compound, source, density [g/cm³]
(NH4)2CuCl4(H2O)2 (P42/mnm), lab-measured, 2
K2Sb(AsO4)O2 (Pnma), lab-measured, 3.8